Reported measurements

- CeCoSi3 (I4mm, BaNiSn3 type, for Ce): effective paramagnetic moment (experimental) 2.8 μB